Laboratory data

| formula | smallest direct gap [eV], lab-measured |
|---|---|
| GaP (lower component of spin-orbit split pair, derivative reflectivity) | 2.89 |